[lab-measured] LaAlO3 (R-3c, rhombohedral perovskite, 298 K): unit cell = a = 5.36 Å, c = 13.11 Å